Se (P3121, hexagonal (gray, γ), 291 K) was studied experimentally, and its unit cell equals a = 4.35 Å, c = 4.96 Å. As measured, CuFe2O4 (Fd-3m, inverse spinel) is found to have a unit cell of a = 8.38 Å. As measured, Co4Al2.8Si3.2 (P-3m1, Ni2Al3 type) is found to have a unit cell of a = 3.885 Å, c = 4.769 Å. Cu2Sb (P4/nmm, C38 type, tetragonal) was studied experimentally, and its unit cell equals a = 4 Å, c = 6.103 Å. Ba3Er4O9 was studied experimentally, and its unit cell equals a = 6.082 Å, c = 25.06 Å. Sm2(MoO4)3 (La2(MoO4)3 type) was studied experimentally, and its unit cell equals a = 5.23 Å, c = 11.64 Å. SiO2 (coesite, Al-doped, about 400 ppmw Al, 298 K) was studied experimentally, and its unit cell equals a = 7.144 Å, b = 12.396 Å, c = 7.186 Å. Gd3Sc2Ga3O12 (cubic garnet) was studied experimentally, and its unit cell equals a = 12.561 Å. As measured, Mg23Th6 (β, fcc) is found to have a unit cell of a = 14.3 Å. NaAlSi3O8 (low albite) was studied experimentally, and its unit cell equals a = 8.142 Å, b = 12.785 Å, c = 7.159 Å. Sm3.05S4 (I-43d, Th3P4 type) was studied experimentally, and its unit cell equals a = 8.548 Å. Ga6SnTe10 (rhombohedral) was studied experimentally, and its unit cell equals c = 17.75 Å.